Reported measurements

CaCO3 (eps33 component, at 94 GHz, along c, 298 K) | measured | static permittivity 8.31
LiGaO2 (orthorhombic, unclamped, along b) | measured | static permittivity 6.18
PbMg0.2167Nb0.4333Ti0.35O3 (ceramic) | measured | static permittivity 3640
AlN (ceramic, hot-pressed, at 1 MHz, 298 K) | measured | static permittivity 8.5
BaLa3Ti2NbO12 (ceramic, at microwave frequencies) | measured | static permittivity 42.4
Mg0.95Co0.05TiO3 (film, at 10 GHz, maximum value obtained, RF sputtered) | measured | static permittivity 17.3
Na0.5K0.5NbO3 (ceramic, poled, effective value for high-frequency thickness-mode transducer, along perpendicular to poling axis) | measured | static permittivity 545
Bi1.5ZnTa1.5O7 (Fd-3m, ceramic, cubic pyrochlore, low frequency) | measured | static permittivity 73
MgF2 (along c) | measured | static permittivity 4.826
BeO (at 1 MHz, typical value) | measured | static permittivity 6.8
Ca0.04La0.64TiO3 (ceramic, orthorhombic double perovskite, microwave frequency, annealed in oxygen) | measured | static permittivity 90
MgO (approximate) | measured | static permittivity 9
BaSO4 (baryte, along b) | measured | static permittivity 12.6
Ba2ZnSi2O7 (ceramic, microwave frequency) | measured | static permittivity 7.5
YDyBaCuO5 (ceramic, at 10.8 GHz) | measured | static permittivity 14
Se (amorphous, 298 K) | measured | static permittivity 6.1
Pb0.962Ba0.024Sr0.024(Sc0.5Nb0.5)0.16(Mg0.3333Nb0.6667)0.17(Ni0.3333Nb0.6667)0.17Zr0.13Ti0.37O3 (ceramic, perovskite, poled, free (constant stress), along poling axis) | measured | static permittivity 5500
SbBr3 (P212121, at 3.75e8 Hz) | measured | static permittivity 5.1
LaPO4 (ceramic, at microwave frequency) | measured | static permittivity 11.1
Ba4.5Nd9Ti18O54 (ceramic, near 3 GHz) | measured | static permittivity 88
CePO4 (ceramic, at microwave frequency) | measured | static permittivity 11.6
CaLi0.2833Nb0.5667Sn0.15O3 (ceramic, microwave frequency, oxygen-deficient (O3-delta)) | measured | static permittivity 25
LiNbO3 (unclamped, along c) | measured | static permittivity 32
Zr0.91Sn0.09TiO4 (ceramic, microwave frequency, hot-forged at 1350 C) | measured | static permittivity 36